Laboratory data

(NH4)2BeF4 (220 K) | experimental | elastic constant C66 9.58 GPa
TeO2 | experimental | elastic constant C66 66.8 GPa
Zr (P63/mmc, hcp, 1073 K) | experimental | elastic constant C66 12.5 GPa
K0.47Na0.53NbO3 (constant field, poled along pseudocubic [001]) | experimental | elastic constant C66 71.6 GPa